Experiments find that Bi0.36Sc0.36Pb0.64Ti0.64O3 (ceramic, perovskite, morphotropic phase boundary) has a piezoelectric coefficient d33 of 460 pC/N.
Experiments find that K0.465Na0.465Li0.07NbO3 (ceramic) has a piezoelectric coefficient d33 of 155 pC/N.
Experiments find that Ba0.95Ca0.05TiO3 (ceramic, poled, 97 wt% BaTiO3 - 3 wt% CaTiO3) has a piezoelectric coefficient d33 of 135 pC/N.
Experiments find that Bi0.86Sm0.14FeO3 (film, effective high-field value, 200 nm epitaxial film on SrRuO3-buffered (001) SrTiO3) has a piezoelectric coefficient d33 of 110 pC/N.
Experiment gives Bi0.36Sc0.36Pb0.64Ti0.64O3 (ceramic, perovskite, near morphotropic phase boundary) a piezoelectric coefficient d33 of 460 pC/N.
Experiments find that Ba0.85Ca0.15Ti0.90Zr0.10O3 (ceramic, perovskite, 298 K) has a piezoelectric coefficient d33 of 620 pC/N.
Experiment gives BaTiO3 (ceramic, commercial cobalt-doped, poled, typical datasheet value) a piezoelectric coefficient d33 of 127 pC/N.
Experiments find that BaTiO3 has a piezoelectric coefficient d33 of 84 pC/N.
Experiment gives PbIn0.12Mg0.14Nb0.4Ti0.34O3 (ceramic, doped with 2 mol% Mn) a piezoelectric coefficient d33 of 347 pC/N.
Experiments find that Bi0.75Ba0.25Fe0.75Ti0.25O3 (ceramic, solid-state reaction) has a piezoelectric coefficient d33 of 225 pC/N.
Experiment gives AgGaGe2Se6 a piezoelectric coefficient d33 of 27 pC/N.
Experiments find that PbMn0.0133Nb0.0267Zr0.4992Ti0.4608O3 (ceramic, poled ceramic, sintered at 1200-1225 C) has a piezoelectric coefficient d33 of 320 pC/N.
Experiment gives Na0.5K0.5NbO3 (ceramic, hot pressed, ~99% dense, approximate value) a piezoelectric coefficient d33 of 160 pC/N.
Experiment gives BaTiO3 (ceramic, tetragonal, approximate, 298 K) a piezoelectric coefficient d33 of 190 pC/N.
Experiment gives BaTiO3 (tetragonal, multidomain, [111] poled, electric field after high uniaxial stress, along [111]) a piezoelectric coefficient d33 of 230 pC/N.
Experiments find that Bi0.47Na0.47Ba0.06TiO3 (ceramic, perovskite, poled) has a piezoelectric coefficient d33 of 125 pC/N.
Experiment gives Bi0.7Ba0.3Fe0.7Ti0.3O3 (ceramic, coarse-grained) a piezoelectric coefficient d33 of 225 pC/N.
Experiment gives Pb(Ti0.48Zr0.52)O3 (ceramic, perovskite, tetragonal, poled) a piezoelectric coefficient d33 of 223 pC/N.
Experiments find that Bi0.5Na0.5TiO3 (film, sol-gel film, printed as pm/V) has a piezoelectric coefficient d33 of 25 pC/N.
Experiment gives K0.47Na0.47Li0.06NbO3 (ceramic, 298 K) a piezoelectric coefficient d33 of 235 pC/N.
Experiment gives BaTiO3 (ceramic, 3 at.% Li-doped, 96.9% dense) a piezoelectric coefficient d33 of 260 pC/N.
Experiments find that BaTi0.89Sn0.11O3 (ceramic, at the Curie temperature, near multiphase coexistence point) has a piezoelectric coefficient d33 of 697 pC/N.
Experiment gives Na0.5K0.5NbO3 (ceramic, hot-pressed, ~99% dense, approximate value) a piezoelectric coefficient d33 of 160 pC/N.
Experiments find that PbNb2O6 (ceramic, orthorhombic, poled, 88.4% dense, at 120 Hz) has a piezoelectric coefficient d33 of 57 pC/N.
Experiments find that PbZn0.3033Nb0.6067Ti0.09O3 (tetragonal perovskite, poled along pseudocubic [111], along [111], 403 K) has a piezoelectric coefficient d33 of 450 pC/N.
Experiments find that Ba0.85Ca0.15Zr0.1Ti0.9O3 (ceramic, doped with 0.1% Sb2O3) has a piezoelectric coefficient d33 of 556 pC/N.
Experiments find that K0.5Na0.5NbO3 (ceramic, approximate value) has a piezoelectric coefficient d33 of 90 pC/N.
Experiments find that Bi0.47Na0.47Ba0.06TiO3 (ceramic, poled, at rhombohedral-tetragonal phase boundary) has a piezoelectric coefficient d33 of 129 pC/N.
Experiments find that Pb(Zn0.3333Nb0.6667)O3 (rhombohedral perovskite, poled along measurement direction, along [001]) has a piezoelectric coefficient d33 of 1100 pC/N.
Experiment gives Pb(In0.5Nb0.5)0.65Ti0.35O3 ((001)-cut, starting composition, along [001]) a piezoelectric coefficient d33 of 2000 pC/N.
Experiments find that Bi0.4633Na0.39K0.0733Ba0.0733TiO3 (ceramic) has a piezoelectric coefficient d33 of 126 pC/N.
Experiment gives Bi0.71Ba0.29Fe0.696Ti0.297Zn0.007O3 (ceramic, perovskite, coarse-grained, doped with 0.22 wt% MnO2) a piezoelectric coefficient d33 of 150 pC/N.